Measured properties

Experiments find that Fe (α, for W) has a diffusion prefactor D0 of 69 cm²/s.
Experiments find that Ti (α, chemical diffusion, for Mo, 873 to 1073 K) has a diffusion prefactor D0 of 3.5e-08 cm²/s.
Experiments find that Ti (polycrystal, beta, for Ag, 1213 to 1843 K) has a diffusion prefactor D0 of 0.003 cm²/s.
Experiment gives C (covalent carbon, for C) a diffusion prefactor D0 of 5 cm²/s.
Experiment gives K (polycrystal, for Rb, 273 to 333 K) a diffusion prefactor D0 of 0.09 cm²/s.
Experiments find that Ti (β, low-temperature term of two-exponential fit, for Cr, 1220 to 1900 K) has a diffusion prefactor D0 of 0.0074 cm²/s.
Experiment gives Ti (polycrystal, beta, for Zr, 1193 to 1773 K) a diffusion prefactor D0 of 0.0047 cm²/s.
Experiment gives Al0.711Zn0.289 (polycrystal, for Zn, 588 to 611 K) a diffusion prefactor D0 of 0.22 cm²/s.
Experiments find that InSb (for Sn) has a diffusion prefactor D0 of 6e-08 cm²/s.
Experiments find that Ag (dilute impurity diffusion, for Sn) has a diffusion prefactor D0 of 0.25 cm²/s.
Experiments find that Cu (for Cu) has a diffusion prefactor D0 of 0.69 cm²/s.
Experiment gives Mg2SiO4 (MgSiO3 buffered, for Mg, along [001], 1373 to 1723 K) a diffusion prefactor D0 of 0.18 cm²/s.
Experiments find that Ge (for Ge) has a diffusion prefactor D0 of 25.4 cm²/s.
Experiment gives U (polycrystal, γ, for Zr, 1073 to 1273 K) a diffusion prefactor D0 of 0.00039 cm²/s.
Experiment gives Cu2O (for O) a diffusion prefactor D0 of 0.0065 cm²/s.
Experiments find that Ni54.6Al45.4 (Pm-3m, B2, for Ni, 1050 to 1500 K) has a diffusion prefactor D0 of 0.44 cm²/s.
Experiment gives Cu (for Ge, 1113 to 1323 K) a diffusion prefactor D0 of 0.315 cm²/s.
Experiments find that Al2O3 (for Am, 1473 to 1703 K) has a diffusion prefactor D0 of 4940000 cm²/s.
Experiments find that Fe (α and δ, Fe + 0.1% Al, for O) has a diffusion prefactor D0 of 0.037 cm²/s.
Experiment gives Nb (for Ta, 1373 to 2346 K) a diffusion prefactor D0 of 1 cm²/s.
Experiment gives Ni0.677Cr0.323 (for Ni, 1313 to 1548 K) a diffusion prefactor D0 of 2.9 cm²/s.
Experiment gives Tl (alpha, for Ag, along c, 350 to 480 K) a diffusion prefactor D0 of 0.027 cm²/s.
Experiment gives W (for H) a diffusion prefactor D0 of 0.0041 cm²/s.
Experiment gives (ZrO2)0.05(Y2O3)0.95 (5.0 mol% ZrO2-doped Y2O3, single crystal and polycrystal, oxygen pressure 150 Torr, for O, 1573 to 1873 K) a diffusion prefactor D0 of 0.00063 cm²/s.
Experiment gives Ge (for Zn) a diffusion prefactor D0 of 3.6 cm²/s.
Experiments find that Ca0.16Zr0.84O1.84 (16 mol% CaO, for Zr) has a diffusion prefactor D0 of 1.97 cm²/s.
Experiment gives Fe (γ, chemical interdiffusion, 0-0.83 at% Mo, for Mo, 1423 to 1538 K) a diffusion prefactor D0 of 0.068 cm²/s.
Experiments find that Pt (for Fe, 1373 to 1673 K) has a diffusion prefactor D0 of 0.025 cm²/s.
Experiment gives Cd (for Cd, in the basal plane, 403 to 553 K) a diffusion prefactor D0 of 0.1 cm²/s.
Experiments find that Ni (Fm-3m, fcc, lattice self-diffusion, for Ni) has a diffusion prefactor D0 of 0.92 cm²/s.
Experiments find that RbBr (322 C to melting point, for Kr) has a diffusion prefactor D0 of 0.0005 cm²/s.
Experiment gives Si0.6Ge0.4 (for P, 1073 to 1173 K) a diffusion prefactor D0 of 170 cm²/s.